Au | experimental | vacancy migration energy 20 kcal/mol
CsI (anion vacancy, for I) | experimental | vacancy migration energy 7 kcal/mol
MgO (for O) | experimental | vacancy migration energy 62 kcal/mol
Al2O3 (anion vacancy, for O) | experimental | vacancy migration energy 58 kcal/mol
CsBr (for Cs) | experimental | vacancy migration energy 13 kcal/mol